composition, source, Debye temperature [K]
"Hg (solid, Debye fit near T = 0.3 theta, calorimetric)", measured, 100
"Cu (Bloch-Grüneisen characteristic temperature from resistivity fit, resistivity)", measured, 333
"Ge38Sb8I8 (powder, clathrate-I, from isotropic displacement parameters, Debye model for framework atoms, diffraction)", measured, 185
"Mg2SiO4 (Pnma, forsterite, approximate value)", measured, 760
"C (Fd-3m, diamond, limit T to 0 K, calorimetric)", measured, 2250
"Zn (P63/mmc, hcp, elastic, 0 K)", measured, 327
"BeO (elastic, 298 K)", measured, 1280
"Cs (fitted from about one third of Debye temperature up to it, resistivity)", measured, 37